Laboratory data

Fe (Im-3m, α, α phase stabilised by 0.5-5% As, for As, 1223 to 1653 K) | experimental | activation energy of diffusion 219.8 kJ/mol
ZrSiO4 (I41/amd, zircon, wet conditions, oxygen transported as water, for O) | experimental | activation energy of diffusion 210 kJ/mol
Al0.469Ni0.531 (polycrystal, for Co, 1323 to 1623 K) | experimental | activation energy of diffusion 283 kJ/mol
Ni3Al (for Ni) | experimental | activation energy of diffusion 284 kJ/mol
FeOOH (goethite, 3He, sample 111.4, for He) | experimental | activation energy of diffusion 163 kJ/mol
Mg (hexagonal, for Mg, in the basal plane) | experimental | activation energy of diffusion 138.2 kJ/mol
Hf (polycrystal, α, for Co, 1106 to 1798 K) | experimental | activation energy of diffusion 95.46 kJ/mol
Ni0.95W0.05 (chemical interdiffusion, for W, 1273 to 1589 K) | experimental | activation energy of diffusion 304.5 kJ/mol
Er (P63/mmc, hcp (A3), for Er, along c, 1475 to 1685 K) | experimental | activation energy of diffusion 301.6 kJ/mol
CaMg(CO3)2 (R-3, dolomite, in CO2 at 12-93.5 MPa, for C, 918 to 1058 K) | experimental | activation energy of diffusion 468.6 kJ/mol
Ta2O5 (for O, 1173 to 1273 K) | experimental | activation energy of diffusion 179.61 kJ/mol
Al0.420Fe0.580 (polycrystal, for Co) | experimental | activation energy of diffusion 297.3 kJ/mol